Measurements on Sr (solid at melting point, 1042 K) yield a resistivity of 66 μΩ cm.